Laboratory data

## AuBr (tetragonal)
Lab-measured results
density: 7.955 g/cm³

## Na1.76Mg0.6Al10.35O17 (β''-Al2O3)
Lab-measured results
density: 3.284 g/cm³